Reported measurements

formula & method & refractive index \\
\hline
BPO4 (I-4, at 589 nm, high-cristobalite type, mean index) & experiment & 1.6 \\
MgF2 (P42/mnm, at 589 nm, sellaite, least principal value) & experiment & 1.4 \\
Ce2(MoO4)3 (at 533 nm, tetragonal, along c) & experiment & 2 \\
SiC (at 9800 nm, 298 K) & experiment & 1.3 \\
CaAl2Si2O8 (at 589 nm, anorthite, middle principal value) & experiment & 1.6 \\
Fe3B7O13Cl (at 589 nm, ericaite, orthorhombic, single value) & experiment & 1.8 \\
Al2SiO5 (at 589 nm, kyanite, single value) & experiment & 1.7 \\
Mg3(BO3)2 (at 589 nm, kotoite, natural, Rezbanya, middle principal value) & experiment & 1.7 \\
(NH4)3HP2O7 (P21/c, at 589 nm, greatest principal value) & experiment & 1.5 \\
K1.2Li0.8Nb2O6 (at 633 nm, tetragonal (4mm), in the basal plane) & experiment & 2.3 \\
Te (film, at 260 nm) & experiment & 1.3 \\
Li2SiO3 (at 589 nm, least principal value) & experiment & 1.6 \\
C (Fd-3m, diamond, red light) & experiment & 2.4 \\
Mn(OH)2 (at 589 nm, pyrochroite, greatest principal value) & experiment & 1.7 \\
ZnO (at 600 nm, α, along c, 298 K) & experiment & 2 \\
Al2O3 (at 76336 nm, sapphire, along c) & experiment & 3.5 \\